Values from experiment

compound, source, heat of adsorption [kcal/mol]
"Na0.97(AlO2)(SiO2)1.48 (zeolite X, zero coverage, evacuated at 400 C, partly decationized, for C2H6)", measured, 6.2
"W (desorption energy, for Rb)", measured, 60
"W ((211) face, desorption activation energy, most tightly bound state, for H2)", measured, 38
"Pt ((110) face, for NO)", measured, 28